Reported measurements

## NaAlSi2O6 (clinopyroxene, isothermal, 300 K)
Experimental results
bulk modulus: 141.7 GPa

## Mn2SiO4 (Pnma, olivine, adiabatic, 298 K)
Experimental results
bulk modulus: 128 GPa

## MnO (isothermal, 300 K)
Experimental results
bulk modulus: 146.7 GPa

## Mg2Si
Experimental results
bulk modulus: 55 GPa

## Ni (Fm-3m, fcc, adiabatic, 293 K)
Experimental results
bulk modulus: 184 GPa

## RbI (polycrystal, 298 K)
Experimental results
bulk modulus: 11 GPa

## Zr (P63/mmc, hcp, self-consistent average of single-crystal elastic constants, 298 K)
Experimental results
bulk modulus: 95.3 GPa

## LiAlSi2O6 (spodumene, Reuss average from single-crystal elastic constants)
Experimental results
bulk modulus: 117 GPa